Measured properties

## Ga2O3 (film, 1.2e+18 carriers per cm³, β, donor, thermal activation energy, falls with doping, for Si)
Measured results
defect level below the conduction band: 16.7 meV